The bandgap of B2Ir3Th is 0 eV, as it is metallic.

Pb3Th is a metal, with no bandgap.